Measured properties

compound, source, diffusion coefficient [cm²/s]
"FeS (self-diffusion, Fe-deficient, S2 pressure 65.861 hPa, for Fe, 1073 K)", experimental, 5.1e-07
"Si (for Ti, 1423 K)", experimental, 6.64e-09
"Cu0.9875Au0.0125 (intrinsic diffusivity in concentration gradient, for Cu, 1133 K)", experimental, 4.2e-10
"Fe (α, self-diffusion, for Fe, 1073 K)", experimental, 4e-12
"GaAs (surface diffusivity at high Zn surface concentration, concentration-dependent, open-tube doped-oxide source, for Zn, 873 K)", experimental, 1.6e-12
"Si (for Ga, 1473 K)", experimental, 3.3e-12
"Cu0.95Au0.05 (intrinsic diffusivity in concentration gradient, for Cu, 1133 K)", experimental, 6.4e-10
"La0.8Sr0.2MnO3 (tracer diffusion coefficient D*, for O, 1173 K)", experimental, 1.27e-12
"Cu (for O, 1123 K)", experimental, 1.3e-05
"ZnO (ceramic, 0.3 at.% Co-doped, lattice diffusion, for O, 1330 K)", experimental, 1.31e-14
"Fe (initial concentration 22 at% Ni, for Ni, 1473 K)", experimental, 9.3e-11
"NiS (P63/mmc, NiAs type, for Ni, 1156 K)", experimental, 1e-07
"Fe0.97V0.03 (γ, chemical diffusion, for V, 1623 K)", experimental, 2.8e-10
"Fe (chemical diffusion, 0-1.3 at% W, for W, 1553 K)", experimental, 3.7e-10
"SiO2 (amorphous, film, for P, 1173 K)", experimental, 1e-18
"Co0.95Ga0.0333O (polycrystal, tracer diffusion, 90-95% dense, for Co, 1783 K)", experimental, 2.12e-07
"SiO2 (amorphous, for H2, 1473 K)", experimental, 4e-06
"Si (for S, 1429 K)", experimental, 2e-08
"Ba0.5Sr0.5Co0.8Fe0.2O3 (ceramic, perovskite, chemical diffusion coefficient, oxygen-deficient (O3-delta), membrane in oxygen gradient, for O, 1173 K)", experimental, 2.8e-05
"Cu (polycrystal, for Zn, 1167 K)", experimental, 9.66e-10
"Cu0.87Pd0.13 (partial (intrinsic) coefficient in chemical gradient, for Pd, 1048 K)", experimental, 1.07e-11
"Pd0.649Au0.351 (foil prehistory unknown, for H, 310 K)", experimental, 2.7e-08
"CdTe (film, self-diffusion, LPE layer grown from In solvent, so In-doped; near minimum total pressure, for Cd, 773 K)", experimental, 3e-13
"AgCl (saturated with PbCl2 (0.63 mol%), for Pb, 542 K)", experimental, 2.4e-09
"La2Ni0.9Fe0.1O4 (K2NiF4 type, tracer self-diffusion, oxygen-hyperstoichiometric (O4+delta), for O, 1073 K)", experimental, 1.1e-07
"UO2 (effective, from in-pile release analysis, for Kr, 1429 K)", experimental, 2.1e-15
"La0.6Sr0.4Co0.8Ni0.2O3 (tracer, oxygen-deficient (3-delta), pO2 70 kPa, for O, 973 K)", experimental, 3e-08
"CoO (chemical diffusion coefficient, Li-doped x=5.13e-3, in air, for Co, 1273 K)", experimental, 3.7e-07
"Ti (α, chemical diffusion, for V, 973 K)", experimental, 4.7e-15
"Au (chemical diffusion, initial 17.1 at% Pd, for Pd, 1000 K)", experimental, 5.8e-12
"LiFePO4 (for Li, 298 K)", experimental, 6e-15
"La0.8Sr0.2CoO3 (perovskite, tracer D*, oxygen content 3+delta, for O, 973 K)", experimental, 3e-10